Values from experiment

formula, source, superconducting temperature [K]
BaPb0.7Bi0.3O3 (distorted perovskite), experimental, 13